Laboratory data

formula	unit cell (measured)
NaMg(SO4)(OH)(H2O)2 (uklonskovite)	a = 13.15 Å, b = 7.19 Å, c = 5.72 Å